composition	band gap (measured) [eV]
Cd3P2	0.55